{"formula": "AgCl (interstitial contribution, for Ag, 433 to 653 K)", "source": "measured", "activation energy of ionic conduction [eV]": 0.78}
{"formula": "NaNO2 (paraelectric phase, Y-cut, approximate value, along b)", "source": "measured", "activation energy of ionic conduction [eV]": 1.5}
{"formula": "Li2Si2O5 (polycrystal, effective activation energy, for Li)", "source": "measured", "activation energy of ionic conduction [eV]": 1.34}
{"formula": "PbBr2 (473 to 573 K)", "source": "measured", "activation energy of ionic conduction [eV]": 0.55}
{"formula": "Cu2HgI4 (α, from log(σT) vs 1/T, superionic phase, for Cu, 345 to 410 K)", "source": "measured", "activation energy of ionic conduction [eV]": 0.11}
{"formula": "Na2GeO3 (amorphous, glass, for Na)", "source": "measured", "activation energy of ionic conduction [eV]": 0.69}
{"formula": "NaAl11O17 (for Na)", "source": "measured", "activation energy of ionic conduction [eV]": 0.17}
{"formula": "AgBr (for Ag, 573 to 683 K)", "source": "measured", "activation energy of ionic conduction [eV]": 0.97}
{"formula": "La10Si6O27 (P63/m, ceramic, apatite, total conductivity including grain boundaries, from sigma*T Arrhenius fit, for O)", "source": "measured", "activation energy of ionic conduction [eV]": 0.76}
{"formula": "LiF (intrinsic, high-temperature region, for Li)", "source": "measured", "activation energy of ionic conduction [eV]": 2.2}
{"formula": "CeO2 (1173 to 1573 K)", "source": "measured", "activation energy of ionic conduction [eV]": 1.45}
{"formula": "H3OZr2(PO4)3 (NASICON, protonic conduction, ion-exchanged material, for H)", "source": "measured", "activation energy of ionic conduction [eV]": 0.56}